Values from experiment

ZnS (F-43m, sphalerite, specific gravity, rounded to integer) | experimental | density 4 g/cm³
MnO (manganosite) | experimental | density 5.44 g/cm³
PbS (galena) | experimental | density 7.4 g/cm³
PbTe5O11 (monoclinic) | experimental | density 6.3 g/cm³
YbB6 (300 K) | experimental | density 5.556 g/cm³
PbS (Fm-3m, halite type, X-ray density) | experimental | density 7.614 g/cm³
ZnSnAs2 (I-42d, chalcopyrite) | experimental | density 5.53 g/cm³
Al2(PO4)(OH)3 (C2/m, augelite, calculated from measured cell) | experimental | density 2.704 g/cm³
Ca9.18B6C0.36N11.64 (cubic, X-ray density) | experimental | density 2.511 g/cm³
SrCO3 (Pnma, strontianite) | experimental | density 3.75 g/cm³
Ga6SnTe10 (rhombohedral) | experimental | density 5.68 g/cm³
ZrSiO4 (ceramic, zircon, true density) | experimental | density 4.7 g/cm³